Measured properties

Task: give the experimental result for Fe (Im-3m, δ (bcc), 1667 K).
Answer: unit cell a = 2.93 Å